Experimental results

Researchers measured Al2SiO4F2 (topaz, 298 K) and found that its elastic constant C33 is 294 GPa.

When ZnO (hexagonal) is measured, the elastic constant C33 is 217 GPa.

Researchers measured Sn (I41/amd, white, 288 K) and found that its elastic constant C33 is 95.52 GPa.

When Ba0.4Na0.2NbO3 (orthorhombic mm2) is measured, the elastic constant C33 is 135 GPa.